Reported measurements

Q: What density has been measured for Sb2O3 (Fd-3m, senarmontite)?
A: 5.58 g/cm³.